- SrVSi2O7 (haradaite): unit cell (lab-measured) a = 5.33 Å, b = 14.64 Å, c = 7.06 Å
- Ti0.9Zr0.1Mn2.1V0.8 (Laves phase): unit cell (lab-measured) a = 4.842 Å, c = 7.961 Å
- LuRh2 (Fd-3m, C15): unit cell (lab-measured) a = 7.404 Å
- Cu2FeSnS4 (I-42m, stannite, 300 K): unit cell (lab-measured) a = 5.46 Å, c = 10.725 Å
- Te (hexagonal): unit cell (lab-measured) a = 4.445 Å, c = 5.912 Å
- NbN (Fm-3m, rocksalt): unit cell (lab-measured) a = 4.389 Å
- (NH4)2Mn(SO4)2(H2O)6 (Tutton salt, monoclinic): unit cell (lab-measured) a = 9.374 Å
- BC5N (hexagonal): unit cell (lab-measured) a = 2.42 Å, c = 6.76 Å
- KCaF3 (perovskite): unit cell (lab-measured) a = 8.742 Å
- Bi2Sr2CaCu2O8 (film, 2212): unit cell (lab-measured) c = 30.64 Å
- HBr (cubic, molecular centres on fcc sites, above 115 K): unit cell (lab-measured) a = 5.8 Å
- Ti0.98Mo0.02 (P63/mmc, α′ martensite (hcp)): unit cell (lab-measured) a = 2.943 Å, c = 4.676 Å
- Mg3(PO4)2(H2O)8 (bobierrite): unit cell (lab-measured) a = 10.067 Å, b = 27.926 Å, c = 4.667 Å
- BaNH (I4/mmm, deuterated (BaND)): unit cell (lab-measured) a = 4.062 Å, c = 6.072 Å
- Cs3BiCl6 (monoclinic, subcell, superstructure reflections neglected): unit cell (lab-measured) a = 27.017 Å, b = 8.252 Å, c = 13.121 Å
- Li9Ga3(P2O7)3(PO4)2 (trigonal): unit cell (lab-measured) a = 9.729 Å
- Li3Sc2(PO4)3 (β, high-temperature phase, c unique axis): unit cell (lab-measured) a = 8.858 Å, b = 12.327 Å, c = 8.816 Å
- ZrCr2 (P63/mmc, MgZn2 type (C14)): unit cell (lab-measured) a = 5.102 Å, c = 8.239 Å
- Ag2Se1.01 (polycrystal, β, orthorhombic, nominal composition, after spark plasma sintering): unit cell (lab-measured) a = 4.336 Å, b = 7.068 Å, c = 7.77 Å
- Li2MnO3 (powder, layered, described with a hexagonal lattice, quenched sample): unit cell (lab-measured) a = 2.845 Å, c = 14.23 Å
- Zn2Mn(SiO4)(OH)2 (hodgkinsonite): unit cell (lab-measured) a = 8.17 Å, b = 5.316 Å, c = 11.761 Å
- ReTe2 (orthorhombic): unit cell (lab-measured) a = 12.987 Å, b = 13.055 Å, c = 14.271 Å
- Ca3Mn(SO4)2(OH)6(H2O)3 (P-62c, despujolsite): unit cell (lab-measured) a = 8.56 Å, c = 10.76 Å
- BaSr2UO6 (orthorhombic distorted perovskite): unit cell (lab-measured) a = 6.26 Å, b = 8.76 Å, c = 6.13 Å
- PuF3 (hexagonal): unit cell (lab-measured) a = 7.092 Å, c = 7.254 Å
- Fe (Fm-3m, γ (fcc), high-temperature phase): unit cell (lab-measured) a = 3.6 Å
- Cu0.5In2.5S4 (Fd-3m, spinel): unit cell (lab-measured) a = 10.698 Å
- Gd2(SO4)3(H2O)8 (monoclinic): unit cell (lab-measured) a = 13.544 Å, b = 6.774 Å, c = 18.299 Å
- Sr3Ru2O7 (I4/mmm, body-centred tetragonal, n=2 Ruddlesden-Popper): unit cell (lab-measured) a = 3.89 Å, c = 20.732 Å
- Co3Sn2S2 (rhombohedral, 180 K): unit cell (lab-measured) c = 13.157 Å
- Sn (white tin (tetragonal)): unit cell (lab-measured) a = 5.82 Å, c = 3.16 Å
- Fe4.9Cr2.1C3 (P63mc, M7C3 type, hexagonal): unit cell (lab-measured) a = 13.842 Å, c = 4.495 Å